Laboratory data

Measurements on Li8PuO6 (hexagonal) yield a unit cell of a = 5.64 Å, c = 15.95 Å.
By experiment, one obtains for SnF4 (tetragonal) a unit cell of a = 5.71 Å.
Measurements on NbS3 (triclinic, triclinic cell, alpha = gamma = 90 deg) yield a unit cell of a = 4.96 Å, c = 9.14 Å.
By experiment, one obtains for CaY2Mn2Ge3O12 (Ia-3d, powder, garnet) a unit cell of a = 12.47 Å.